Experimental results

CaSO4 by measurement -> density 3 g/cm³
Nb (polycrystal, 99.2 wt% Nb, 0.3 wt% Ta) by measurement -> density 8.5 g/cm³
Te (specific gravity relative to water) by measurement -> density 6.3 g/cm³
Ca2SiO4 (β (larnite)) by measurement -> density 3.3 g/cm³
Kr (solid, 0 K) by measurement -> density 3.1 g/cm³
Ag2Te (isometric high-temperature form, face-centered, above 149.5 C) by measurement -> density 8 g/cm³
KH3(SeO3)2 (Pbcn, I, 298 K) by measurement -> density 3 g/cm³
Te2Br (Pnma, orthorhombic) by measurement -> density 5.8 g/cm³
Pr (Im-3m, β, bcc, phase stable above 798 C) by measurement -> density 6.6 g/cm³
(NH4)2CuCl3 (Cmmm) by measurement -> density 2.1 g/cm³
NaB5O6(OH)4(H2O)3 (sborgite, calculated from X-ray cell) by measurement -> density 1.7 g/cm³
CdS (greenockite) by measurement -> density 4.8 g/cm³
Na2MgB3P2O11(OH)(H2O)0.67 (hexagonal, calculated from X-ray cell) by measurement -> density 2.5 g/cm³
Ag3Pb10Sb8As11S40 (barikaite, calculated from X-ray cell) by measurement -> density 5.3 g/cm³
Y3Al5O12 (Ia-3d, garnet) by measurement -> density 4.6 g/cm³
SnS (herzenbergite) by measurement -> density 5.2 g/cm³
CuPtAsS2 (Ama2, daomanite) by measurement -> density 7.6 g/cm³
PbTiO3 (ceramic) by measurement -> density 7.7 g/cm³
Ga (orthorhombic) by measurement -> density 5.9 g/cm³
Ti4AlN3 (P63/mmc, theoretical density from lattice parameters) by measurement -> density 4.8 g/cm³
C (graphite, highly oriented pyrolytic graphite) by measurement -> density 2.3 g/cm³
SiO2 (melanophlogite, natural mineral) by measurement -> density 2 g/cm³
Fe (α, bcc, from lattice constant, 298 K) by measurement -> density 7.9 g/cm³
Ca3Si2O4(OH)6 (afwillite) by measurement -> density 2.6 g/cm³